Ba(In0.5U0.5)O3 ((NH4)3FeF6 type ordered perovskite) was studied experimentally, and its unit cell equals a = 8.52 Å.
As measured, UAlSi (hexagonal) is found to have a unit cell of a = 10.778 Å, c = 8.433 Å.
Dy(Ti0.5Mo0.5)O4 (I41/a, scheelite) was studied experimentally, and its unit cell equals a = 5.108 Å, c = 11.169 Å.
As measured, CuCl2(H2O)2 (eriochalcite) is found to have a unit cell of a = 7.416 Å, b = 8.093 Å, c = 3.749 Å.
BaAl2O4 (hexagonal) was studied experimentally, and its unit cell equals a = 5.22 Å, c = 8.808 Å.
As measured, BaCuO2 (Im-3m, cubic) is found to have a unit cell of a = 18.354 Å.
As measured, Lu3O(OH)5Cl2 (Y3O(OH)5Cl2 type) is found to have a unit cell of a = 13.08 Å, b = 3.71 Å, c = 8.19 Å.
SiC (3C, 300 K) was studied experimentally, and its unit cell equals a = 4.36 Å.
Nd1.1FeCo3B4 (298 K) was studied experimentally, and its unit cell equals a = 7.072 Å.
Ga (orthorhombic) was studied experimentally, and its unit cell equals a = 4.523 Å, b = 4.524 Å, c = 7.661 Å.
As measured, K2SnBr6 (Fm-3m, K2PtCl6 type (J1_1)) is found to have a unit cell of a = 10.5 Å.
Ga2NiS4 (P-3m1, FeGa2S4 type) was studied experimentally, and its unit cell equals a = 3.625 Å, c = 11.996 Å.
As measured, Cu25V1.9Sn6S32.6 (cubic, spark plasma sintered at 600 C) is found to have a unit cell of a = 10.77 Å.
Rh0.36Se0.64 (Pa-3, pyrite (C2), Se-poor limit of homogeneity range, composition approximate) was studied experimentally, and its unit cell equals a = 6.015 Å.
MgSiO3 (bridgmanite (orthorhombic perovskite, Pbnm)) was studied experimentally, and its unit cell equals c = 6.906 Å.
Gd6Si2.5S14 (hexagonal) was studied experimentally, and its unit cell equals a = 9.87 Å, c = 5.71 Å.
NdPd2P2 (I4/mmm, powder, ThCr2Si2 type) was studied experimentally, and its unit cell equals a = 4.124 Å, c = 9.878 Å.
As measured, K12Al12Si12O48(H2O)24 (powder, zeolite A, potassium ion exchanged) is found to have a unit cell of a = 12.31 Å.
As measured, Ca3Cr2(SiO4)3 (Ia-3d, garnet) is found to have a unit cell of a = 12.05 Å.
As measured, BiSeI (SbSI type) is found to have a unit cell of a = 8.71 Å, b = 4.19 Å, c = 10.45 Å.
As measured, HBr (face-centred orthorhombic, low-temperature form, below 110 K) is found to have a unit cell of a = 5.55 Å, b = 5.64 Å, c = 6.06 Å.
La (hexagonal ABAC, 293 K) was studied experimentally, and its unit cell equals a = 3.77 Å, c = 12.131 Å.
As measured, Cu2HgGeS4 (low-temperature tetragonal) is found to have a unit cell of c = 10.542 Å.
As measured, TlYbTe2 (monoclinic) is found to have a unit cell of a = 7.71 Å, b = 17.42 Å, c = 4.27 Å.
MnSeO4 (β, ZnSO4 type) was studied experimentally, and its unit cell equals b = 9.131 Å.
SiO2 (Fd-3m, β-cristobalite, 573 K) was studied experimentally, and its unit cell equals a = 7.126 Å.
As measured, LaPdMg (P-62m, ZrNiAl type) is found to have a unit cell of c = 4.138 Å.
Ca5Ga6O14 (Ca5Al6O14 type) was studied experimentally, and its unit cell equals a = 11.511 Å, b = 11.282 Å, c = 10.489 Å.
As measured, Fe2MgO4 (spinel) is found to have a unit cell of a = 8.383 Å.
As measured, Ag3.4Hg2.3GeSe6 (δ, cubic) is found to have a unit cell of a = 10.777 Å.
As measured, Fe4SiO5(OH)4 (cronstedtite) is found to have a unit cell of a = 5.49 Å, b = 9.52 Å, c = 7.32 Å.
AgGaGe4Se10 (orthorhombic) was studied experimentally, and its unit cell equals a = 12.413 Å.